Reported measurements

| compound | linear thermal expansion coefficient [10⁻⁶/K], measured |
|---|---|
| Er2W3O12 (orthorhombic, along b, 473 to 1073 K) | -3.35 |
| TiB2 (ceramic) | 7.2 |
| GaAs (293 to 473 K) | 5.7 |
| Si (1000 K) | 4.33 |